Experimental results

- KCl (at 25000 nm): extinction coefficient (measured) 0.000657
- TaSi2 (P6222, at 590.4 nm, C40, along c): extinction coefficient (measured) 2.487
- Sr (at 488 nm): extinction coefficient (measured) 2.52
- C (Fd-3m, at 60 nm, diamond): extinction coefficient (measured) 1.13
- Cr (at 630 nm): extinction coefficient (measured) 2.9
- Cu (at 206 nm): extinction coefficient (measured) 1.66
- Ag (at 250 nm): extinction coefficient (measured) 1.32
- GaP (at 488 nm, 298 K): extinction coefficient (measured) 0.0034
- Ge2Sb2Te5 (film, at 650 nm, HCP): extinction coefficient (measured) 4.3
- Pt (film, at 256 nm): extinction coefficient (measured) 1.929
- PbTe (at 16.53 nm): extinction coefficient (measured) 0.0643
- SiO0.71N0.27 (film, at 248 nm): extinction coefficient (measured) 0.5253
- GaAs (at 700 nm): extinction coefficient (measured) 0.15
- Si (amorphous, film, at 900 nm, rf-sputtered): extinction coefficient (measured) 0.003
- GaAs (at 590.2 nm, 298 K): extinction coefficient (measured) 0.24
- In0.44Sn0.03O0.53 (amorphous, film, at 730 nm, 200 nm film, UV-assisted PLD): extinction coefficient (measured) 0.003
- MgZn2 (at 620 nm): extinction coefficient (measured) 5.2
- Fe (at 668 nm, 298 K): extinction coefficient (measured) 4.03
- PtSi (film, at 1240 nm, polycrystalline film): extinction coefficient (measured) 3.5
- Ni (at 254 nm): extinction coefficient (measured) 1.92
- Ge (at 400 nm): extinction coefficient (measured) 2.34
- SiO2 (amorphous, at 10000 nm, vitreous silica): extinction coefficient (measured) 0.28
- Au (at 480 nm, 298 K): extinction coefficient (measured) 1.8
- B (R-3m, at 450 nm, beta-rhombohedral, 298 K): extinction coefficient (measured) 0.65